Q: What elastic constant C11 has been measured for CaWO4 (tetragonal, 298 K)?
A: 146 GPa.

Q: What elastic constant C11 has been measured for SiC (α)?
A: 504 GPa.

Task: give the experimental result for Na (300 K).
Answer: elastic constant C11 7 GPa

Task: give the experimental result for V (adiabatic, 298 K).
Answer: elastic constant C11 228 GPa

Q: What elastic constant C11 has been measured for Th (Fm-3m, fcc, 300 K)?
A: 75.3 GPa.

Q: What elastic constant C11 has been measured for La3Ga5.5Nb0.5O14 (langasite type)?
A: 192.99 GPa.

Q: What elastic constant C11 has been measured for Cu (cubic, 298 K)?
A: 168 GPa.

Task: give the experimental result for NH4Cl (Pm-3m, CsCl type, hypersonic, about 18 GHz, 300 K).
Answer: elastic constant C11 39.18 GPa